Mg3Si4O10(OH)2 (talc, synthetic sample, 298 K) by measurement -> formation enthalpy -5897.9 kJ/mol
(NH4)2PtCl6 (298 K) by measurement -> formation enthalpy -992 kJ/mol
As2O3 by measurement -> formation enthalpy -613 kJ/mol
Ca4Si3O10(H2O)1.5 (298 K) by measurement -> formation enthalpy -6020.8 kJ/mol
Ni2Si by measurement -> formation enthalpy -132 kJ/mol
Ag2S by measurement -> formation enthalpy -32.6 kJ/mol
As2O3(SO3) (298.15 K) by measurement -> formation enthalpy -1194.3 kJ/mol
FeS2 (Pnnm, marcasite, 298 K) by measurement -> formation enthalpy -167.36 kJ/mol
NH4N3 (solid) by measurement -> formation enthalpy 114 kJ/mol
Re3Si by measurement -> formation enthalpy -52.72 kJ/mol
BaCl2 (298 K) by measurement -> formation enthalpy -862.7 kJ/mol
U(SO4)2 (298 K) by measurement -> formation enthalpy -2310 kJ/mol
CdSe (α, 298.15 K) by measurement -> formation enthalpy -136.6 kJ/mol
Ba(CN)2(H2O)2 (298.15 K) by measurement -> formation enthalpy -799.7 kJ/mol
ThOCl2 (orthorhombic, 298 K) by measurement -> formation enthalpy -1236 kJ/mol
Ta2Si (298 K) by measurement -> formation enthalpy -126 kJ/mol
Eu2O3 (cubic, 298 K) by measurement -> formation enthalpy -1662.7 kJ/mol
BaSi2O5 (298 K) by measurement -> formation enthalpy -2553.1 kJ/mol
Na2S2 (298 K) by measurement -> formation enthalpy -397 kJ/mol
Rb2TiBr6 by measurement -> formation enthalpy -1517 kJ/mol
AuCl3 (298 K) by measurement -> formation enthalpy -117 kJ/mol
SiO2 (crystal II, 298.15 K) by measurement -> formation enthalpy -910.7 kJ/mol
SrHPO4 (298 K) by measurement -> formation enthalpy -1822 kJ/mol
MgO (298 K) by measurement -> formation enthalpy -602.2 kJ/mol
ZrSiO4 (I41/amd, zircon, 298 K) by measurement -> formation enthalpy -2035.5 kJ/mol
Gd2O3 (monoclinic, 298 K) by measurement -> formation enthalpy -1819.6 kJ/mol
K2ReCl6 by measurement -> formation enthalpy -1333 kJ/mol
Cr5Si3 (tetragonal) by measurement -> formation enthalpy -223.2 kJ/mol
FeCl3 (AsI3 type, 298 K) by measurement -> formation enthalpy -400 kJ/mol
Tl2O3 (C-M2O3 type, 298 K) by measurement -> formation enthalpy -395 kJ/mol
Na2S (298 K) by measurement -> formation enthalpy -386.6 kJ/mol
MnF2 (298 K) by measurement -> formation enthalpy -794.96 kJ/mol